Measured properties

Measurements on Ba3In(PO4)3 (I-43d, powder, eulytite) yield a unit cell of a = 10.408 Å.

Measurements on CuCd3 (hexagonal) yield a unit cell of a = 8.11 Å, c = 8.76 Å.

By experiment, one obtains for TiH (P42/n, γ, fct, precipitates in alpha-Ti matrix, face-centred tetragonal cell) a unit cell of a = 4.21 Å, c = 4.6 Å.

By experiment, one obtains for Fe2SiO4 (olivine) a unit cell of a = 4.82 Å, b = 10.485 Å, c = 6.093 Å.

Measurements on Ca10O(PO4)6 (P63/m, H5_7 type) yield a unit cell of a = 9.44 Å, c = 6.92 Å.

Measurements on SrPuF6 (P-3c1, LaF3 type) yield a unit cell of a = 7.091 Å, c = 7.255 Å.

By experiment, one obtains for YBa2CoCu2O7.25 (P4/mmm) a unit cell of a = 3.891 Å, c = 11.674 Å.

Measurements on PbFCl (P4/nmm, matlockite) yield a unit cell of a = 4.106 Å, c = 7.226 Å.